Table 8. Energy gap of some solids
Material	$E_g$ (eV)
Pb7S2Br10	2.0
Pb2Pd	0
PbSb	0
Pb2P2S6	2.57